Reported measurements

compound & method & elastic constant C11 [GPa] \\
\hline
Dy (hexagonal, 4.2 K) & experiment & 77.5 \\
GaSb (298 K) & experiment & 88.5 \\
Ti0.7Nb0.3 (Im-3m, β (bcc)) & experiment & 137 \\
Mg0.85Fe0.15SiO3 (orthopyroxene, orthopyroxene, 85% enstatite) & experiment & 229.9 \\
ZrSiO4 (I41/amd, zircon, nonmetamict, 298 K) & experiment & 424.3 \\
BaTiO3 (cubic) & experiment & 214 \\
Ir (Fm-3m, fcc) & experiment & 590 \\
Al (300 K) & experiment & 107 \\
CaSO4(H2O)2 & experiment & 78.6 \\
Si (Fd-3m, diamond, p-type, 410 ohm cm, 298 K) & experiment & 165.77 \\
VN (film, cubic, epitaxial single-crystal film on MgO(001)) & experiment & 533 \\
ZnS (cubic) & experiment & 99.6 \\